The accepted value for the band gap of thallous chloride is approximately 3.2 eV.

Another example is Tl3NbS4, with a band gap of around 2.58 eV.